Experimental results

ZrO2 (ceramic, 1200 K) was studied experimentally, and its thermal conductivity equals 2.17 W/(m K).
As measured, YLiF4 (along c, 300 K) is found to have a thermal conductivity of 5.2 W/(m K).
InP (250 K) was studied experimentally, and its thermal conductivity equals 90 W/(m K).
Ti (film, sputtered thin film in magneto-optical disk stack) was studied experimentally, and its thermal conductivity equals 8 W/(m K).
Y3Al5O12 (0.9% Nd-doped, 873 K) was studied experimentally, and its thermal conductivity equals 4.6 W/(m K).
BeO (ceramic, 99% purity ceramic, 298 K) was studied experimentally, and its thermal conductivity equals 230.1 W/(m K).
Ti1.025S2 (polycrystal, lattice part, textured polycrystal, in the basal plane, 700 K) was studied experimentally, and its thermal conductivity equals 1.08 W/(m K).
ZrSiO4 (I41/amd, zircon) was studied experimentally, and its thermal conductivity equals 6 W/(m K).